Laboratory data

[experimental] Ce3Cu4P4O2 (powder): unit cell = a = 3.985 Å, c = 26.573 Å
[experimental] CsNi0.8Cd0.2F3 (P63/mmc, 10L hexagonal perovskite): unit cell = c = 25.215 Å